CuAgZnSnS₄ has a bandgap of approximately 1.4 eV. E_g(Cu₂S (chalcocite)) = 1.2 eV.